Measured properties

Experiment gives ZrRe2 (P63/mmc, C14) a unit cell of a = 5.28 Å, c = 8.65 Å.